Reported measurements

Measurements on FeOOH (lepidocrocite (γ), low-temperature saturation value, well-crystallized, for Fe) yield a hyperfine field of 45.8 T.